Measured properties

According to lab measurements, PrNi (for Pr) has an effective paramagnetic moment of 3.9 μB.

In the laboratory, CeB6 (for Ce) shows an effective paramagnetic moment of 2.61 μB.

In the laboratory, Er2(SO4)3(H2O)8 (from room-temperature susceptibility, Curie law without Weiss constant, for Er, 298 K) shows an effective paramagnetic moment of 9.5 μB.

According to lab measurements, KCr(SO4)2(H2O)12 (for Cr, 80 K) has an effective paramagnetic moment of 3.84 μB.

According to lab measurements, K3CuF6 (α-K3FeF6 type, for Cu, 298 K) has an effective paramagnetic moment of 2.8 μB.

According to lab measurements, Mn(NH3)6CrO4 (for Mn) has an effective paramagnetic moment of 5.9 μB.

In the laboratory, RbMnF4 (for Mn) shows an effective paramagnetic moment of 4.99 μB.

In the laboratory, UAl2 (Fd-3m, cubic Laves phase (MgCu2 type), Curie-Weiss fit, for U) shows an effective paramagnetic moment of 3 μB.